[experimental] InCeSe3 (hexagonal, directly measured density, not X-ray): density = 5.86 g/cm³
[experimental] MnSi: density = 5.85 g/cm³
[experimental] BiAsO4 (rooseveltite): density = 6.86 g/cm³
[experimental] Ca5CO3(SiO4)2 (β, spurrite): density = 3 g/cm³
[experimental] Ni0.945W0.055 (polycrystal, 293 K): density = 9.57 g/cm³
[experimental] (NH4)2V6MoO19(H2O)12 (Pnnn): density = 3.259 g/cm³
[experimental] MoB (δ, tetragonal): density = 8.77 g/cm³
[experimental] Ba2SnS4 (α, monoclinic): density = 4.24 g/cm³
[experimental] Cs2SeO4: density = 4.45 g/cm³
[experimental] Cr7C3: density = 6.92 g/cm³
[experimental] Pb6Bi2Se9 (orthorhombic, calculated from X-ray cell): density = 8.1 g/cm³
[experimental] Nb2F5 (cubic): density = 4.91 g/cm³
[experimental] Na2Ca2(CO3)3 (shortite, printed as specific gravity): density = 2.6 g/cm³
[experimental] KBF4: density = 2.51 g/cm³
[experimental] SbBi6 (specific gravity of Bi-Sb alloy, 282.55 K): density = 9.434 g/cm³
[experimental] Sb2S3 (stibnite): density = 4.7 g/cm³